Pd (heat of sublimation) by measurement -> cohesive energy 371.9 kJ/mol
Ar (fcc) by measurement -> cohesive energy 7.7 kJ/mol
Ta (enthalpy of atomization at 298 K, 298 K) by measurement -> cohesive energy 781 kJ/mol
Zn by measurement -> cohesive energy 130.4 kJ/mol
Tb (enthalpy of atomization at 298 K, 298 K) by measurement -> cohesive energy 388.7 kJ/mol
Y (P63/mmc, hcp, standard enthalpy of atomisation) by measurement -> cohesive energy 426.8 kJ/mol
Y (enthalpy of atomisation at 298 K, 298 K) by measurement -> cohesive energy 423 kJ/mol
Tl (enthalpy of atomisation at 298 K, 298 K) by measurement -> cohesive energy 182 kJ/mol